Values from experiment

TaB (load 0.5 N, 298 K) was studied experimentally, and its microindentation hardness equals 31 GPa.